Tb₄GaSbS₉ is known to have a band gap of 2.44 eV. For Cu₃TbS₃, Eg = 1.62 eV.